{"formula": "Fe2O3 (R-3c, hematite, 298 K)", "source": "measured", "heat capacity [J/(mol K)]": 104}
{"formula": "UOBr2 (298.15 K)", "source": "measured", "heat capacity [J/(mol K)]": 98}
{"formula": "Cu (commercially pure, 297 K)", "source": "measured", "heat capacity [J/(mol K)]": 24.4}
{"formula": "CaSO4 (273 K)", "source": "measured", "heat capacity [J/(mol K)]": 96.3}